[experimental] KBr (photoelectrons, crystal containing F centres, before F-F' conversion, Hall, 7.7 K): electron mobility = 11000 cm²/(V s)
[experimental] InN (P63mc, film, 6e+18 carriers per cm³, wurtzite, n-type, a-plane film grown by PI-MBE, Hall, 298 K): electron mobility = 250 cm²/(V s)
[experimental] GaSb (film, 1.5e+15 carriers per cm³, Te-doped n-type, 3.5 um film on GaAs, 300 K): electron mobility = 3000 cm²/(V s)
[experimental] SrSnO3 (n-type): electron mobility = 55 cm²/(V s)
[experimental] GaAs (1e+16 carriers per cm³, n-type, Te-doped, horizontal Bridgman, Hall, 300 K): electron mobility = 2690 cm²/(V s)
[experimental] Si: electron mobility = 1415 cm²/(V s)
[experimental] In2O3 (film, 7.4e+20 carriers per cm³, doped with 2 at.% Sn, degenerate n-type): electron mobility = 16 cm²/(V s)
[experimental] GaN (film, 1.4e+15 carriers per cm³, n-type, Si-doped, Hall, 77 K): electron mobility = 11200 cm²/(V s)
[experimental] ZnO (film, 1.7e+17 carriers per cm³, n-type, on GaAs, annealed at 500 C in oxygen, Hall): electron mobility = 1.89 cm²/(V s)
[experimental] Al0.24Ga0.76As (film, not intentionally doped, n(300 K) = 1.4e16 cm-3, MOVPE with H2 carrier gas, Hall, 77 K): electron mobility = 3830 cm²/(V s)
[experimental] Pb5Sb8S17 (n-type, Hall, 295 K): electron mobility = 1 cm²/(V s)
[experimental] GaAs (film, 3.6e+18 carriers per cm³, n-type, S-doped, as grown, Hall, 77 K): electron mobility = 1420 cm²/(V s)